- Al (for Mn, 730 to 933 K): activation energy of diffusion (measured) 211.4 kJ/mol
- Ti (α, for H, 883 to 1173 K): activation energy of diffusion (measured) 61.4 kJ/mol
- Ag0.06Au0.94 (110mAg tracer, for Ag, 936 to 1234 K): activation energy of diffusion (measured) 168.5 kJ/mol
- Fe2B (from parabolic growth of FeB/Fe2B bilayer on pure Fe, for B, along c, 1023 to 1273 K): activation energy of diffusion (measured) 156 kJ/mol
- Zn (for Zn): activation energy of diffusion (measured) 91.3 kJ/mol
- Mo0.39Pd0.61 (chemical interdiffusion, for Mo, 1273 to 1873 K): activation energy of diffusion (measured) 188.4 kJ/mol
- Er (for Er, along c, 1479 to 1684 K): activation energy of diffusion (measured) 301.66 kJ/mol
- Fe (Fm-3m, γ, interstitial mechanism, for H): activation energy of diffusion (measured) 43.2 kJ/mol
- Ag (for Ag, 893 to 1073 K): activation energy of diffusion (measured) 191.3 kJ/mol
- Cr (Im-3m, bcc, for O): activation energy of diffusion (measured) 155 kJ/mol
- Fe0.874Cr0.126 (for Fe, 953 to 1093 K): activation energy of diffusion (measured) 244.9 kJ/mol
- Co (polycrystal, for Mn, 1424 to 1519 K): activation energy of diffusion (measured) 217.7 kJ/mol